| formula | formation enthalpy [kJ/mol], experimental |
|---|---|
| HoBr3 (298 K) | -840.9 |
| CoSO4(H2O)6 (moorhouseite, 298 K) | -2691.5 |
| MgCl2 (chlormagnesite, 298.15 K) | -641.3 |
| CaCl2 (298 K) | -798 |
| Ag2S (orthorhombic, 298 K) | -30 |
| Na2PtBr6(H2O)6 (298 K) | -2707 |
| Sr3N2 (298 K) | -385.93 |
| InP (298 K) | -88.7 |
| CaS (298 K) | -476.17 |
| CdSe | -136.4 |
| C60 (fullerene C60) | 2280 |
| VN | -220 |
| AlB2 (hexagonal) | -67 |
| Be(OH)2(H2O)0.75 (amorphous) | -1116.7 |
| Ni3P (relative to white phosphorus, 298 K) | -200.2 |
| FeCl3 (298 K) | -399 |